composition & method & formation enthalpy [kJ/mol] \\
\hline
CdCO3 (otavite, 298 K) & experiment & -749.1 \\
CaSO3(H2O)2 (298.15 K) & experiment & -1762 \\
Zn(HSeO3)2(H2O)2 (298.15 K) & experiment & -1775.3 \\
S4N4 & experiment & 460.2 \\
AuSn4 (η, 273 K) & experiment & -38.7 \\
SnS (298 K) & experiment & -100.42 \\
VF4 (298 K) & experiment & -1343 \\
Cu2O (298 K) & experiment & -167 \\